TiSe2 (P-3m1, trigonal) | measured | elastic constant C66 39 GPa